Laboratory data

| formula | Young's modulus [GPa], experimental |
|---|---|
| MgO (computed from measured single-crystal elastic constants, along [110], 298 K) | 316.4 |
| KGd(WO4)2 (Yb-doped, along a) | 112.4 |
| Y2SiO5 | 123 |
| Pb (approximate) | 16 |
| Cr (cubic, 298 K) | 278.38 |
| Rb (quasi-isotropic, 298 K) | 1.85 |
| B (fibres deposited by thermal decomposition) | 400 |
| Ag ((100) face, in-plane modulus, from elastic compliances, along [100]) | 43.7 |
| Mo | 310 |
| CaLa18S28 (I-43d, ceramic, Th3P4 type, 90 La2S3:10 CaS composition) | 95 |
| SiO2 (amorphous, fibre) | 74 |
| Cu (film) | 104.2 |
| Fe (film, electroplated) | 196 |
| Al2O3 (298 K) | 380 |
| Au (bonding wire) | 80 |
| Th | 73 |
| ZnSe (F-43m) | 75.4 |
| Ca0.179Zr0.821O1.821 (cubic stabilized zirconia, 9 wt% CaO) | 210 |
| MoS2 (monolayer, in the basal plane) | 270 |
| MgO (polycrystal, cubic, 293 K) | 300 |
| Si (Fd-3m, diamond) | 160 |
| Cu (288 K) | 112 |
| BaTiO3 (ceramic, poled, Y33 at constant field, along c, 298 K) | 112.4 |
| Mg (P63/mmc, hcp (A3)) | 44.52 |